Lu2S3 is a wide-gap material with a bandgap of around 3.18 eV.

CuLaPbS3 is known to have a bandgap of around 1.5 eV.